Table 2. Bandgap of some solids
Material	$E_g$ (eV)
Lu₂O₂Bi	0
Bi₂CrO₆	2.05